Measured properties

GaAs (300 K) | experimental | heat capacity 46.6 J/(mol K)
NaBO2 (298.15 K) | experimental | heat capacity 65.96 J/(mol K)
Fe (historical 1819 measurement) | experimental | heat capacity 25.7 J/(mol K)
MgF2 (sellaite, 298 K) | experimental | heat capacity 61.59 J/(mol K)
CaMgSi2O6 (diopside, 273 K) | experimental | heat capacity 149 J/(mol K)
Ce (298 K) | experimental | heat capacity 26 J/(mol K)
AlN (ceramic, commercial sintered grade) | experimental | heat capacity 30.4 J/(mol K)
GdF3 (298.15 K) | experimental | heat capacity 88.4 J/(mol K)
Ni (solid) | experimental | heat capacity 26.5 J/(mol K)
CdCl2 (273 K) | experimental | heat capacity 77.52 J/(mol K)
V2O5 (298.15 K) | experimental | heat capacity 132.7 J/(mol K)
PtS (powder, 304.4 K) | experimental | heat capacity 43.68 J/(mol K)
VC (cubic) | experimental | heat capacity 33.4 J/(mol K)
Mn | experimental | heat capacity 25.7 J/(mol K)
InP (273 K) | experimental | heat capacity 44.6 J/(mol K)
RbF (298 K) | experimental | heat capacity 50.7 J/(mol K)